CaAlSiN₃
Bandgap: 4.91 eV

Al₂₃O₂₇N₅
Bandgap: 6.2 eV

AlOs
Bandgap: 0 eV

ZrAl
Bandgap: 0 eV